## Zn (low-temperature limit, T^3 region, calorimetric)
Measured results
Debye temperature: 303 K